The bandgap of CoNi₂S₄ is 0 eV, as it is metallic.

Consider Sr₂SnS₅, which has a bandgap of 2.38 eV.